formula	density (measured) [g/cm³]
FeSiW2 (Pbam)	14.04
Fe2(SO4)3(H2O)9 (R-3, paracoquimbite, X-ray density from cell)	2.115
SiO2 (amorphous, fiber, 298 K)	2.19
Fe2P (barringerite, hexagonal)	6.91
Sr2HoSbO6 (tetragonal)	6.69
CaTiO3 (perovskite)	4.0439
Tl2O3 (Ia-3, avicennite, X-ray density from cell volume)	10.353
CaTiSiO5 (titanite, specific gravity of mineral)	3.5
UN (fcc)	14.4
Li (Im-3m, bcc, 298 K)	0.53
YB66 (Fm-3c)	2.568
Li2PdO2 (Immm, Li2CuO2 type, X-ray density)	4.85
Fe2B (298 K)	7.3
FeAsS (arsenopyrite, specific gravity of mineral)	6.05
NaNO2 (293 K)	2.144
Ca(ClO3)2(H2O)2 (298 K)	2.711